## LiNbO3 (film, <0001> textured polycrystalline film, 0.60 um, sputtered in Ar+O2 on Si, along c, 293 K)
Experimental results
static permittivity: 29

## LiNbO3 (along X)
Experimental results
static permittivity: 44.3

## Al2O3 (ceramic, 298 K)
Experimental results
static permittivity: 9.6

## Mg3Sm4Al44O75 (ceramic, magnetoplumbite, microwave, nominal composition, minor unknown phase, 298 K)
Experimental results
static permittivity: 16.5

## CdS (hexagonal 6mm, constant strain, in the basal plane)
Experimental results
static permittivity: 8

## Bi3NbO7 (ceramic, microwave frequency, sintered at 850 C)
Experimental results
static permittivity: 92

## Pb0.91La0.09(Zr0.8Ti0.2)0.9775O3 (ceramic, fired at 1320 C, after 4 kV/mm DC treatment, 298 K)
Experimental results
static permittivity: 2328

## SiC (P63mc, 6H, from infrared data, along c, 298 K)
Experimental results
static permittivity: 10.03

## H2O (ice, low-frequency limit, from Curie-Weiss fit, along c, 273 K)
Experimental results
static permittivity: 106.4

## BN (ceramic, hot pressed, microwave frequency, 873 K)
Experimental results
static permittivity: 4.22

## Ba4.2(Sm0.9Nd0.1)9.2Ti18O54 (ceramic, at 3.5 GHz)
Experimental results
static permittivity: 83

## K0.46Na0.46Ag0.08Nb0.92Ta0.08O3 (ceramic, perovskite, at 10 kHz)
Experimental results
static permittivity: 683

## BaZr0.1Ti0.9O3 (ceramic)
Experimental results
static permittivity: 2998

## HgS (cinnabar, clamped, in the basal plane)
Experimental results
static permittivity: 14

## Ba(NO2)2(H2O) (hexagonal, unclamped, in the basal plane)
Experimental results
static permittivity: 7.56

## K2Ni(SO4)2(H2O)6 (first principal value, monoclinic crystal)
Experimental results
static permittivity: 7.06